- HoPdBi (F-43m, half-Heusler): Néel temperature (measured) 2 K
- Ba2Fe6O11: Néel temperature (measured) 488 K
- GdCl3(H2O)6: Néel temperature (measured) 0.183 K
- TlFeSe2 (C2/m): Néel temperature (measured) 290 K
- TmFeO3 (orthoferrite, canted antiferromagnet, printed as Tc): Néel temperature (measured) 631 K
- MnRh2O4 (Fd-3m, spinel): Néel temperature (measured) 15 K
- EuFeO3: Néel temperature (measured) 662 K
- GdTe (Fm-3m): Néel temperature (measured) 80 K
- NdMn2 (P63/mmc, C14 Laves, first-order transition): Néel temperature (measured) 105 K
- Mn (I-43m, α): Néel temperature (measured) 98 K
- HoMn2O5: Néel temperature (measured) 46 K
- ErPO4 (I41/amd, zircon): Néel temperature (measured) 0.1 K
- Ag2NiCrF7: Néel temperature (measured) 10 K
- TmNi2B2C: Néel temperature (measured) 1.52 K
- Cr2O3 (α, corundum): Néel temperature (measured) 308 K
- Zn0.5Cd0.5Cr2Se4 (helical antiferromagnet): Néel temperature (measured) 14 K
- Sr2NiWO6 (I4/m, double perovskite): Néel temperature (measured) 54 K
- PrB6 (cubic): Néel temperature (measured) 6.9 K
- Pr2CuO4 (I4/mmm, T', approximate): Néel temperature (measured) 290 K
- FeF2: Néel temperature (measured) 78.2 K
- (Mn0.96Ga0.04)2O3 (upper magnetic transition TN1): Néel temperature (measured) 67 K
- Er3Al2: Néel temperature (measured) 9 K
- NdPt4Ge12 (Im-3, filled skutterudite): Néel temperature (measured) 0.67 K
- Na2Ni2Cr(PO4)3 (C2/c, β, alluaudite type, canted antiferromagnet): Néel temperature (measured) 46 K
- IrMn3 (Pm-3m, L12 (AuCu3 type), depends on degree of atomic order): Néel temperature (measured) 960 K
- Dy3Al5O12 (Ia-3d, garnet): Néel temperature (measured) 2.537 K
- Cr0.996Fe0.004: Néel temperature (measured) 298 K
- Fe2O3 (α, canted antiferromagnet): Néel temperature (measured) 960 K
- Cr0.96Mo0.04 (approximate): Néel temperature (measured) 250 K
- FeO (wüstite, nonstoichiometric, nominally FeO): Néel temperature (measured) 183 K
- Fe2O3 (α (hematite), canted, weak ferromagnet): Néel temperature (measured) 953 K
- DyBa2Cu3O6.9 (rare-earth ordering, oxygen-rich, oxygen deficiency about 0.1): Néel temperature (measured) 0.9 K